GdScO3 (amorphous, film, thin film on Si) | experimental | static permittivity 23
CdSe (298 K) | experimental | static permittivity 9.9
TiO2 (P42/mnm, rutile, low frequency, along c, 300 K) | experimental | static permittivity 170
LaNbO4 (ceramic, microwave frequency) | experimental | static permittivity 19.3
SrTiO3 (ceramic, at microwave frequency) | experimental | static permittivity 290
ZnS (β (cubic), at 1 MHz) | experimental | static permittivity 8.9
CdS (greenockite, clamped, in the basal plane) | experimental | static permittivity 8.67
LiNbO3 (largest value, 300 K) | experimental | static permittivity 75
CdS (hexagonal 6mm, constant strain (clamped), along c) | experimental | static permittivity 9.53
SmTaTi0.7Zr0.3O6 (ceramic, microwave frequency) | experimental | static permittivity 31.1
NH4H2PO4 (constant strain, along c) | experimental | static permittivity 14
Y2O3 (film, 3.9 nm thick gate dielectric) | experimental | static permittivity 10
ZnMoO4 (ceramic, microwave frequency) | experimental | static permittivity 8.67
PbZr0.52Ti0.48O3 (film, at 1 kHz, oriented film, along [100]) | experimental | static permittivity 734.7
AgBr (Fm-3m, NaCl type) | experimental | static permittivity 13.1
Y2BaZnO5 (Pnma, ceramic, microwave frequency) | experimental | static permittivity 15.4